The band gap is 2.0 eV for Cu3V2O8 and 0.62 eV for V3O5.